| composition | bond length [Å], lab-measured |
|---|---|
| LiAlB2O5 (C2/c, powder, shortest of several, B1 site, for B-O) | 1.3 |
| Cs11O3Rb7 (P212121, mean, Cs coordinated by one O, for Cs-O) | 2.7 |
| CsCrCl3 (α, shorter of two Cr-Cl distances, dynamically averaged, for Cr-Cl) | 2.4 |
| TcP4 (r (orthorhombic), metal-metal pair distance, for Tc-Tc) | 3 |
| Cu2FeSn3S8 (spinel, for Cu-S) | 2.3 |
| ZnTe (P63mc, wurtzite, for Zn-Te) | 2.6 |
| Nd (P63/mmc, hcp, for Nd-Nd, 298 K) | 3.6 |
| Ge8Pd21 (I41/a, Pt8Al21 type, shortest, for Pd-Ge) | 2.5 |
| Mn (β, A13, for Mn-Mn, 298 K) | 2.4 |
| Pt(NH3)4PtCl4 (P4/mnc, Magnus green salt, tetragonal, for Pt-N) | 2.1 |
| AuCu3 (Pm-3m, AuCu3 type, for Au-Cu) | 2.6 |
| NiSO4(H2O)6 (water H2O(1), second H, for O-H) | 1 |